Tl6SI4
Band gap: 2.04 eV

Tl6SeI4
Band gap: 1.86 eV